{"formula": "AlTaO4 (P42/mnm, powder, rutile type, metal site shared by Al and Ta, for Al/Ta-O)", "source": "measured", "bond length [Å]": 1.9}
{"formula": "NaNH4SeO4(H2O)2 (II, Na(II)-O11, for Na-O, 148 K)", "source": "measured", "bond length [Å]": 2.4}